Reported measurements

| compound | melting point [°C], experimental |
|---|---|
| LaCrO3 (perovskite) | 2490 |